Laboratory data

Task: give the experimental result for MgF2.
Answer: heat capacity 63 J/(mol K)

Task: give the experimental result for Tl (α, 298.15 K).
Answer: heat capacity 26 J/(mol K)

Q: What heat capacity has been measured for C (Fd-3m, diamond, CVD-grown, 298 K)?
A: 6.1 J/(mol K).

Q: What heat capacity has been measured for Ti4O7 (298 K)?
A: 216 J/(mol K).

Task: give the experimental result for Rh (298.15 K).
Answer: heat capacity 24 J/(mol K)

Task: give the experimental result for Fe3C (298 K).
Answer: heat capacity 107 J/(mol K)

Task: give the experimental result for Ca(OH)2 (constant value over range, 276 to 373 K).
Answer: heat capacity 90 J/(mol K)

Q: What heat capacity has been measured for NaBr (fcc, 298 K)?
A: 51 J/(mol K).

Task: give the experimental result for Pr2O3.
Answer: heat capacity 118 J/(mol K)

Q: What heat capacity has been measured for Ge (mean value, about room temperature to 100 C)?
A: 23 J/(mol K).

Q: What heat capacity has been measured for Pu (298 K)?
A: 33 J/(mol K).

Q: What heat capacity has been measured for HgCl (323 K)?
A: 51 J/(mol K).